Measured properties

## ErFe0.8Mn1.2 (Fd-3m, powder, C15 (MgCu2 type), 4.2 K)
Lab-measured results
saturation moment per atom: 2.14 μB

## Fe0.751Al0.249
Lab-measured results
saturation moment per atom: 1.29 μB

## Co2HfSn (at 4.2 or 5 K)
Lab-measured results
saturation moment per atom: 0.388 μB

## FeCr2O4 (spinel, at 10 kOe, 4.2 K)
Lab-measured results
saturation moment per atom: 0.12 μB